Experimental results

| composition | unit cell, measured |
|---|---|
| Pu3In (Pm-3m, Cu3Au type) | a = 4.705 Å |
| XeF4 (monoclinic) | b = 5.9 Å |
| Cr (Im-3m, bcc, 298 K) | a = 2.9 Å |
| Ho5Sb3 (P63/mcm, D8_8) | a = 8.851 Å, c = 6.234 Å |
| Yb4Bi3 | a = 9.572 Å |
| TbNiGa4 (YNiAl4 type) | a = 4.075 Å, b = 15.29 Å |
| CsTiBr3 (hexagonal) | a = 7.64 Å, c = 6.16 Å |
| SrMoO3 (perovskite type) | a = 3.975 Å |
| Fe0.98Ca1.02SiO4 (olivine, 297 K) | a = 4.892 Å, b = 11.18 Å, c = 6.469 Å |
| Pr2Hf3(MoO4)9 | a = 9.8 Å, c = 58.709 Å |
| Zr0.5015Yb0.4985O1.75075 (Fm-3m, fluorite) | a = 5.179 Å |
| AgAuS (monoclinic) | a = 8.38 Å, b = 13.42 Å, c = 9.09 Å |
| K12Mo12Se56 | a = 23.73 Å, b = 17.7 Å, c = 20.43 Å |
| Ca2In(PO4)(HPO4)2(H2O) | a = 7.573 Å, b = 15.838 Å, c = 9.313 Å |
| YbH3 (cubic) | a = 5.19 Å |
| AlB12 (β, orthorhombic, 300 K) | b = 12.631 Å, c = 10.161 Å |